[measured] CaSiO3 (pseudowollastonite, mean coefficient): linear thermal expansion coefficient = 9.6 10⁻⁶/K
[measured] Bi0.95La0.05NiO3 (ceramic, linear, across charge-transfer transition with two coexisting phases, 320 to 380 K): linear thermal expansion coefficient = -82 10⁻⁶/K
[measured] SiC (cubic): linear thermal expansion coefficient = 5.12 10⁻⁶/K
[measured] Sr8Ga16Ge30 (Pm-3n, type-I clathrate, 300 to 1000 K): linear thermal expansion coefficient = 14.1 10⁻⁶/K
[measured] CaSO4 (293 to 873 K): linear thermal expansion coefficient = 16 10⁻⁶/K
[measured] Zn (along c, 4 K): linear thermal expansion coefficient = 0.034 10⁻⁶/K
[measured] In3Y (650 K): linear thermal expansion coefficient = 19.4 10⁻⁶/K
[measured] Al2O3 (along a): linear thermal expansion coefficient = 6.7 10⁻⁶/K